Experimental results

By experiment, one obtains for Al67.7Pd23.2Re9.1 (icosahedral quasicrystal, 298 K) a resistivity of 11100 μΩ cm.

Measurements on Fe5Si3 (293 K) yield a resistivity of 199 μΩ cm.